Values from experiment

[experimental] CdS (Hall, 200 to 298 K): electron mobility = 240 cm²/(V s)
[experimental] Ga2O3 (C2/m, film, 9.6e+15 carriers per cm³, β, Si-doped homoepitaxial (001) layer, Hall, 298 K): electron mobility = 145 cm²/(V s)
[experimental] Bi1.04Cu1.05Se0.99Cl0.01O (2.4e+18 carriers per cm³, n-type at this temperature, mixed conduction, Hall, 773 K): electron mobility = 16.6 cm²/(V s)
[experimental] ZnO (film, 5.8e+20 carriers per cm³, Al-doped, pulsed laser deposited at 300 C, Hall): electron mobility = 12 cm²/(V s)
[experimental] C (Fd-3m, diamond, purest material, drift, 300 K): electron mobility = 1900 cm²/(V s)
[experimental] GaN (film, n-type, on sapphire, dislocation density about 5e8 cm-2): electron mobility = 966 cm²/(V s)
[experimental] Sn (α): electron mobility = 3000 cm²/(V s)
[experimental] InN (film, n-type, carriers 5-8e18 cm-3): electron mobility = 250 cm²/(V s)
[experimental] SiC (P63mc, film, 5.4e+14 carriers per cm³, 6H, undoped n-type epilayer, MBE-grown, Hall, 298 K): electron mobility = 398 cm²/(V s)
[experimental] GaP (F-43m, zincblende, intrinsic, 300 K): electron mobility = 150 cm²/(V s)
[experimental] Ge (doping 1e16 cm-3, 300 K): electron mobility = 3500 cm²/(V s)
[experimental] In2O3 (film, 1e+20 carriers per cm³, Ti-doped, approximate): electron mobility = 120 cm²/(V s)
[experimental] Si (pure material, approximate guide value, 300 K): electron mobility = 1500 cm²/(V s)
[experimental] C (monolayer, graphene, epitaxial on 4H-SiC(0001) with buffer layer, n-type, 1e13 cm-2 sheet density, in the basal plane, Hall, 298 K): electron mobility = 900 cm²/(V s)
[experimental] GaAs (film, 5.5e+14 carriers per cm³, n-type, nominally undoped epitaxial layer, 77 K): electron mobility = 78100 cm²/(V s)
[experimental] InP (LEC pulled, 298 K): electron mobility = 4510 cm²/(V s)
[experimental] Xe (solid, zero field, near triple point): electron mobility = 4000 cm²/(V s)
[experimental] AlSb (F-43m, 77 K): electron mobility = 700 cm²/(V s)
[experimental] Hg0.82Cd0.18Se (film, 1.6e+16 carriers per cm³, n-type, as-grown epitaxial layer on GaSb, Hall, 80 K): electron mobility = 130000 cm²/(V s)
[experimental] Cd2InSbO6 (amorphous, film, 1e+17 carriers per cm³, sputtered film, approximate value, Hall): electron mobility = 17 cm²/(V s)
[experimental] Hg0.925Mg0.075Te (1e+17 carriers per cm³, n-type, annealed in Hg vapour, nominal composition, Hall, 77 K): electron mobility = 29000 cm²/(V s)
[experimental] Cd0.976In0.024Cr2Se4 (Fd-3m, spinel, n-type, In-doped, Hall, 300 K): electron mobility = 56 cm²/(V s)
[experimental] ZnO (approximate peak value, nominally undoped, vapour-transport grown, Hall, 60 K): electron mobility = 1900 cm²/(V s)
[experimental] PbTe (4 K): electron mobility = 5000000 cm²/(V s)
[experimental] Ga0.47In0.53As (film, 1.6e+15 carriers per cm³, epilayer on InP, MOVPE in nitrogen carrier gas, 300 K): electron mobility = 11000 cm²/(V s)
[experimental] In2O3 (Ia-3, cubic bixbyite, maximum, melt-grown, Hall, 298 K): electron mobility = 200 cm²/(V s)
[experimental] In2Te3 (α, before quenching from 823 K, Hall, 298 K): electron mobility = 32 cm²/(V s)
[experimental] GaAs (n-type, ND 2.04e14, NA 4.07e13 cm-3, Hall, 77 K): electron mobility = 153000 cm²/(V s)
[experimental] Pb0.999In0.001Te0.999I0.001 (polycrystal, 7.6e+18 carriers per cm³, n-type, spark plasma sintered, Hall, 300 K): electron mobility = 940 cm²/(V s)
[experimental] GaN (P63mc, wurtzite, n-type, approximate maximum, Hall, 150 K): electron mobility = 800 cm²/(V s)
[experimental] In2O3 (film, 1.5e+20 carriers per cm³, H-doped, sputtered on glass, crystallised by 200 C vacuum anneal): electron mobility = 140 cm²/(V s)
[experimental] Ga0.47In0.53As (film, 2e+14 carriers per cm³, nominally undoped, n-type, epitaxial on InP, Hall, 300 K): electron mobility = 12600 cm²/(V s)